Reported measurements

VTe (P63/mmc, NiAs type, 298 K) | measured | unit cell a = 3.942 Å, c = 6.126 Å
Te (P3121, α) | measured | unit cell a = 4.45 Å, c = 5.93 Å